In the laboratory, HgS (cinnabar, specific gravity of natural mineral) shows a density of 8.1 g/cm³.